Values from experiment

[measured] CaMoO4 (at 589 nm, middle principal value): refractive index = 1.974
[measured] LiNbO3 (R3c, at 1600 nm, congruent composition, in the basal plane): refractive index = 2.2139
[measured] Y3Al5O12 (Ia-3d, garnet, Nd-doped): refractive index = 1.823
[measured] NaBrO3 (at 589 nm, cubic): refractive index = 1.6168
[measured] NaCa2Fe5Al2Si6O22(OH)2 (C2/m, at 589 nm, hastingsite, greatest principal value): refractive index = 1.728
[measured] BaHAsO4(H2O) (at 589 nm, single value listed): refractive index = 1.635
[measured] Bi2Te3: refractive index = 9.2
[measured] CdTe (visible light, region of no absorption): refractive index = 2.84
[measured] CaFe(SiO3)2 (at 589 nm, hedenbergite, middle principal value): refractive index = 1.739
[measured] Cu2ZnGeS4 (at 886 nm, at photon energy 1.4 eV): refractive index = 2.65
[measured] Au (at 9180 nm): refractive index = 10.8
[measured] Si3N4 (amorphous, at 496 nm): refractive index = 2.041